{"formula": "ZnGeAs2", "source": "lab-measured", "band gap [eV]": 1.05}
{"formula": "SiC (R3m, 24R, indirect, exciton energy gap, optical absorption, 476 K)", "source": "lab-measured", "band gap [eV]": 2.67}
{"formula": "GaAs (direct, 298 K)", "source": "lab-measured", "band gap [eV]": 1.44}
{"formula": "Al0.48In0.52As (direct, lattice matched to InP, 298 K)", "source": "lab-measured", "band gap [eV]": 1.46}